The energy gap of Sm2Mn3Sb4S12 is 1.5 eV. The accepted value for the energy gap of KSmGeSe4 is about 2.2 eV.